Experimental results

| compound | piezoelectric coefficient e11 [C/m²], measured |
|---|---|
| SiO2 (quartz, left-hand quartz, crystal axes) | 0.17 |